Values from experiment

MgO (Fm-3m, rock-salt, congruent) | experimental | melting point 2827 °C
Na | experimental | melting point 96.5 °C
BeBr2 | experimental | melting point 490 °C
Al2O3 (coating material, at least 98% pure) | experimental | melting point 2050 °C
Sb2S2O (kermesite) | experimental | melting point 516 °C
LiF (approximate) | experimental | melting point 850 °C
Ni3P (tetragonal) | experimental | melting point 975 °C
Ti0.76O0.24 (α, congruent, oxygen solid solution, composition approximate) | experimental | melting point 1885 °C
K3Fe(SO4)3 | experimental | melting point 618 °C
KPO3 | experimental | melting point 813 °C
CeO2 (cubic) | experimental | melting point 2600 °C
CaBi2B4O10 (polycrystal, incongruent) | experimental | melting point 730 °C
Ni (cubic) | experimental | melting point 1455 °C
Li2CdGeS4 (possibly incongruent, residual Li2Sx flux present) | experimental | melting point 892 °C
LiTaO3 (congruent melting composition, Li:Ta about 48.5:51.5) | experimental | melting point 1650 °C
Co2SiO4 (Mg2SiO4 type) | experimental | melting point 1420 °C
HF(H2O) (solid, freezing point of hydrate) | experimental | melting point -35.2 °C
CdS | experimental | melting point 1477 °C
Be (rounded to nearest 10 C) | experimental | melting point 1280 °C
Ti3S (tetragonal, incongruent (peritectic)) | experimental | melting point 1305 °C
CaTl3 (incongruent) | experimental | melting point 524 °C
LiAlI4 | experimental | melting point 237 °C
Na3TiCl6 (incongruent) | experimental | melting point 553 °C
Lu2SiO5 (Ce-doped) | experimental | melting point 2047 °C
Sn (β (white)) | experimental | melting point 231.93 °C
Pt0.949Ir0.051 (composition converted from wt%) | experimental | melting point 1780 °C
AuMn (Pm-3m, CsCl (B2) type, congruent) | experimental | melting point 1260 °C
ClO2 (solid) | experimental | melting point -59.5 °C
GaAs (congruent, under 0.9 atm dissociation pressure) | experimental | melting point 1238 °C
BaS2 (incongruent (peritectic)) | experimental | melting point 925 °C
NbAlO4 | experimental | melting point 1510 °C
Pt2Al3 (congruent) | experimental | melting point 1521 °C